Laboratory data

By experiment, one obtains for SiO2 (amorphous, film, (100) face, ultra-cleanly prepared oxide, unannealed, with Si) a size of the conduction band offset of 3.5 eV.